Fe (bcc, for C) was studied experimentally, and its diffusion prefactor D0 equals 0.01 cm²/s.
Ge (for H, 1073 to 1183 K) was studied experimentally, and its diffusion prefactor D0 equals 0.00272 cm²/s.
As measured, Fe (γ, chemical diffusion, solid solution range, for S, 1473 to 1625 K) is found to have a diffusion prefactor D0 of 2.42 cm²/s.
Mg (for Be, 773 to 873 K) was studied experimentally, and its diffusion prefactor D0 equals 8.06 cm²/s.